Values from experiment

U (99.95% pure) by measurement -> Vickers hardness 187 kgf/mm²
TiO2 (P42/mnm, ceramic, rutile, fully dense sintered, HV 0.5 load) by measurement -> Vickers hardness 880 kgf/mm²
Ta5Si3 (microhardness) by measurement -> Vickers hardness 1350 kgf/mm²
VC (face-centred cubic, microhardness) by measurement -> Vickers hardness 2800 kgf/mm²
Pd (99.99% pure, vacuum annealed 3 h at 1300 C, 673 K) by measurement -> Vickers hardness 46 kgf/mm²
SiC (ceramic, pressure sintered) by measurement -> Vickers hardness 2800 kgf/mm²
Nb0.95Mo0.05 (polycrystal, HV 10, sintered, rolled, annealed 1700 °C 45 min) by measurement -> Vickers hardness 231 kgf/mm²
Nb2Be19 (2.5 kg load, 298 K) by measurement -> Vickers hardness 1050 kgf/mm²